{"formula": "RbCl (323 K)", "source": "lab-measured", "transition pressure [GPa]": 0.5418}
{"formula": "FeO (cubic, to rhombohedral structure, approximate, 298 K)", "source": "lab-measured", "transition pressure [GPa]": 12}
{"formula": "Fe0.732V0.268 (powder, α (bcc), to ε (hcp), onset on loading, corrected for pressure gradient)", "source": "lab-measured", "transition pressure [GPa]": 51}
{"formula": "Ge2Sb2Te5 (fcc (metastable cubic), to amorphous, onset on compression, approximate; complete at 25 GPa, 298 K)", "source": "lab-measured", "transition pressure [GPa]": 15}